Experimental results

## KH (Fm-3m, B1, 298 K)
Experimental results
heat capacity: 37.91 J/(mol K)